Measurements on CaO (lime, 298 K) yield a Grüneisen parameter of 1.2.
By experiment, one obtains for SrF2 (Fm-3m, fluorite, low-temperature limit) a Grüneisen parameter of 0.64.